Laboratory data

compound & method & bond length [Å] \\
\hline
Pu5Ir3 (I4/mcm, W5Si3 type, for Ir-Ir) & experiment & 2.8 \\
MgF2 (P42/mnm, rutile, four equal bonds of MX6 octahedron, for Mg-F) & experiment & 2 \\
K3TlCl6(H2O)2 (for Tl-Cl) & experiment & 2.6 \\
Cd4As2I3 (Pa-3, for As-As) & experiment & 2.4 \\
Zr70Ni10Au20 (amorphous, for Zr-Ni) & experiment & 3 \\
BaI2 (for Ba-I) & experiment & 3.6 \\
TiN (Fm-3m, NaCl type, for Ti-N) & experiment & 2.1 \\
BaTiO3 (for Ti-O) & experiment & 2 \\